Q: What linear thermal expansion coefficient has been measured for MoC (293 to 1273 K)?
A: 5.7 10⁻⁶/K.

Q: What linear thermal expansion coefficient has been measured for La0.18Y1.82O3 (mean from 273 K, 273 to 600 K)?
A: 7 10⁻⁶/K.

Q: What linear thermal expansion coefficient has been measured for Se (hexagonal, average over crystal axes, 300 K)?
A: 26.4 10⁻⁶/K.

Task: give the experimental result for Li (polycrystal, 175 K).
Answer: linear thermal expansion coefficient 36.3 10⁻⁶/K

Q: What linear thermal expansion coefficient has been measured for Y2O3 (ceramic, cubic)?
A: 6.6 10⁻⁶/K.

Q: What linear thermal expansion coefficient has been measured for Ag (fcc, 300 K)?
A: 19.51 10⁻⁶/K.

Q: What linear thermal expansion coefficient has been measured for KI (Fm-3m, NaCl structure, 300 K)?
A: 37.9 10⁻⁶/K.

Q: What linear thermal expansion coefficient has been measured for Al23O27N5 (ceramic, AlON, 303 to 673 K)?
A: 6.4 10⁻⁶/K.

Task: give the experimental result for Mg (P63/mmc, hcp, in the basal plane, 78 to 90 K).
Answer: linear thermal expansion coefficient 13 10⁻⁶/K

Task: give the experimental result for Cu (polycrystal, oxygen-free copper, 99.95% Cu, 298 to 573 K).
Answer: linear thermal expansion coefficient 17.7 10⁻⁶/K

Q: What linear thermal expansion coefficient has been measured for Rh (298 K)?
A: 8.6 10⁻⁶/K.

Task: give the experimental result for Y3Al5O12.
Answer: linear thermal expansion coefficient 6.7 10⁻⁶/K

Q: What linear thermal expansion coefficient has been measured for CrN (porosity 9.9%, 1123 to 1313 K)?
A: 7.5 10⁻⁶/K.

Q: What linear thermal expansion coefficient has been measured for Zr (P63/mmc, hcp, along a, 293 K)?
A: 5.65 10⁻⁶/K.

Q: What linear thermal expansion coefficient has been measured for Ni (600 K)?
A: 16.9 10⁻⁶/K.

Task: give the experimental result for Al3.92Cr0.50Si1.58O9.79 (mullite, about 10 wt% Cr2O3, along c, 1273 to 1873 K).
Answer: linear thermal expansion coefficient 6.1 10⁻⁶/K

Q: What linear thermal expansion coefficient has been measured for NaF (73 K)?
A: 7.9 10⁻⁶/K.

Task: give the experimental result for Cu (annealed, over 99.90% pure).
Answer: linear thermal expansion coefficient 16.6 10⁻⁶/K

Q: What linear thermal expansion coefficient has been measured for TaC (ceramic, mean up to this temperature)?
A: 6.7 10⁻⁶/K.

Task: give the experimental result for SiC (whisker, about 0.5 um diameter).
Answer: linear thermal expansion coefficient 4 10⁻⁶/K

Q: What linear thermal expansion coefficient has been measured for ZrW2O8 (α)?
A: -8.8 10⁻⁶/K.

Q: What linear thermal expansion coefficient has been measured for Mg (in the basal plane)?
A: 25 10⁻⁶/K.

Task: give the experimental result for Ba (400 K).
Answer: linear thermal expansion coefficient 20.5 10⁻⁶/K

Q: What linear thermal expansion coefficient has been measured for MgO (Fm-3m, rocksalt)?
A: 12.8 10⁻⁶/K.